Reported measurements

As measured, Au (mean over 0 to 100 C, 273 to 373 K) is found to have a heat capacity of 26 J/(mol K). As measured, As2Se3 (amorphous) is found to have a heat capacity of 139 J/(mol K). Th (fcc) was studied experimentally, and its heat capacity equals 27 J/(mol K). As measured, GaP (298 K) is found to have a heat capacity of 44 J/(mol K). Li (Im-3m, bcc, 298 K) was studied experimentally, and its heat capacity equals 25 J/(mol K). As measured, CsF (283 K) is found to have a heat capacity of 48 J/(mol K). Na (298 K) was studied experimentally, and its heat capacity equals 28 J/(mol K). H3PO4 (298 K) was studied experimentally, and its heat capacity equals 106 J/(mol K). As measured, Ni (293 K) is found to have a heat capacity of 27 J/(mol K). Am was studied experimentally, and its heat capacity equals 27 J/(mol K). As measured, ZnSO4 (α, 298.15 K) is found to have a heat capacity of 99 J/(mol K). As measured, NH4NO3 (β, 273 to 304 K) is found to have a heat capacity of 136 J/(mol K). As measured, C (graphite, pyrolytic graphite, 303 K) is found to have a heat capacity of 8.5 J/(mol K). Cs2CO3 (298 K) was studied experimentally, and its heat capacity equals 124 J/(mol K). As measured, Cu (specific heat relative to water = 1, historical 1819 measurement) is found to have a heat capacity of 25 J/(mol K). As measured, Ce (mean over the range, 293 to 373 K) is found to have a heat capacity of 30 J/(mol K). PH4I (P4/nmm, tetragonal, 298.15 K) was studied experimentally, and its heat capacity equals 110 J/(mol K). Ti (commercially pure grades 1-4) was studied experimentally, and its heat capacity equals 25 J/(mol K). As measured, Si (298 K) is found to have a heat capacity of 19 J/(mol K). BaSO4 (barite, 273 K) was studied experimentally, and its heat capacity equals 105 J/(mol K). As measured, SiO2 (273 K) is found to have a heat capacity of 40 J/(mol K). Cu (electrolytic tough pitch, C11000, 298 K) was studied experimentally, and its heat capacity equals 24 J/(mol K). As measured, Na2CO3(H2O)10 (solid) is found to have a heat capacity of 536 J/(mol K). As measured, CoBr2 (298.15 K) is found to have a heat capacity of 74 J/(mol K). As measured, In (mean over range, 273 to 373 K) is found to have a heat capacity of 27 J/(mol K). MgCu2 (298 K) was studied experimentally, and its heat capacity equals 72 J/(mol K). As measured, TaSi2 (298.15 K) is found to have a heat capacity of 65 J/(mol K). As measured, Pr (293 K) is found to have a heat capacity of 27 J/(mol K). SrCO3 (strontianite, 298.15 K) was studied experimentally, and its heat capacity equals 84 J/(mol K). SrBi2Nb2O9 (298.15 K) was studied experimentally, and its heat capacity equals 286 J/(mol K). Ru (mean over 0-100 C, 273 to 373 K) was studied experimentally, and its heat capacity equals 24 J/(mol K). As measured, Ni0.1Zn0.9Fe2O4 (annealed at 1200 C, 294.16 K) is found to have a heat capacity of 141 J/(mol K).